Task: give the experimental result for SiO2 (quartz, AT-cut, rotated plate axes).
Answer: piezoelectric coefficient d26 3.1 pC/N

Q: What piezoelectric coefficient d26 has been measured for ErCa4O(BO3)3?
A: 8 pC/N.